Measured properties

By experiment, one obtains for Y0.56Yb0.44NiO3 (P21/c, powder, monoclinic perovskite, shortest Ni-O, Ni2-O2, for Ni-O, 295 K) a bond length of 1.906 Å.
Measurements on La0.7Sr0.2K0.1MnO3 (R-3c, ceramic, rhombohedral perovskite, for Mn-O, 298 K) yield a bond length of 1.95 Å.
By experiment, one obtains for (N2H6)ZrF6 (average Zr-F, eight-coordinate Zr, for Zr-F) a bond length of 2.12 Å.
By experiment, one obtains for TaS3 (P21/m, monoclinic, Ta III-S(9), triangular base, for Ta-S) a bond length of 2.52 Å.